formula	heat capacity (measured) [J/(mol K)]
NH4Al(SO4)2(H2O)12 (tschermigite, 298 K)	683
TeO2 (298 K)	66.5
MnO2 (pyrolusite, 298 K)	54.14
SnI4 (298.15 K)	131.96
Te (hexagonal, 298 K)	25.6
CaCO3 (calcite)	88
Ag1.99S (powder, 296.15 K)	76.1
S (monoclinic, 298 K)	24.7
CoO (298.15 K)	55.2
CaSO4(H2O)2 (298 K)	186
K3Fe(CN)6 (299 K)	320
Mn2O3 (Ia-3, bixbyite, 298 K)	99